Reported measurements

By experiment, one obtains for NaAlSi3O8 (P-1, albite) a density of 2.605 g/cm³.

By experiment, one obtains for CaCO3 (powder, specific gravity, whiting filler, 298 K) a density of 2.71 g/cm³.

Measurements on BeO (given as relative density) yield a density of 3.025 g/cm³.

By experiment, one obtains for Mn3Si (β, high-temperature form) a density of 6.6 g/cm³.

Measurements on Sc2O3 (monoclinic) yield a density of 4.163 g/cm³.

Measurements on CaCl2(H2O)6 (P-31m, trigonal) yield a density of 1.68 g/cm³.

By experiment, one obtains for NaAlSi2O6(H2O) (analcime, typical average for mineral) a density of 2.29 g/cm³.

By experiment, one obtains for CuSeO4(H2O)5 (P-1, triclinic) a density of 2.559 g/cm³.